Experimental results

Researchers measured SiC (β, 300 K) and found that its hole mobility is 10 cm²/(V s).
When Ge (doping 1e15 cm-3, 300 K) is measured, the hole mobility is 1900 cm²/(V s).
When Sn3As2 is measured, the hole mobility is 270 cm²/(V s).
Researchers measured Cu2O (polycrystal, Hall, 300 K) and found that its hole mobility is 70 cm²/(V s).
When Ba7.99Ga15.84Cu0.004Sn30.16 (I-43m, 1.8e+20 carriers per cm³, type-VIII clathrate, p-type, Hall, 300 K) is measured, the hole mobility is 2.5 cm²/(V s).
When InAs (F-43m, zincblende, approximate, doping below 1e15 cm-3, 300 K) is measured, the hole mobility is 480 cm²/(V s).
When InP (low-doping limit or highest achieved, 300 K) is measured, the hole mobility is 150 cm²/(V s).
Researchers measured ZnO (film, 4e+18 carriers per cm³, p-type, As-doped, sputtered) and found that its hole mobility is 4 cm²/(V s).
When LaCuOSe (approximate, p-type) is measured, the hole mobility is 8 cm²/(V s).
When InP (highest value obtained, drift, 300 K) is measured, the hole mobility is 150 cm²/(V s).
Researchers measured InP (300 K) and found that its hole mobility is 180 cm²/(V s).
When CuInSe2 (maximum value) is measured, the hole mobility is 20 cm²/(V s).
Researchers measured CuGaSe2 (5e+18 carriers per cm³, p-type, annealed under maximum S or Se pressure) and found that its hole mobility is 20 cm²/(V s).
When ZnO (film, 8.2e+17 carriers per cm³, Sb-doped p-type, MBE on Si(100), Hall, 298 K) is measured, the hole mobility is 23 cm²/(V s).
Researchers measured Ge (bulk, undoped, 298 K) and found that its hole mobility is 1900 cm²/(V s).
Researchers measured GeTe (R3m, polycrystal, 9.1e+20 carriers per cm³, rhombohedral, Hall, 300 K) and found that its hole mobility is 57 cm²/(V s).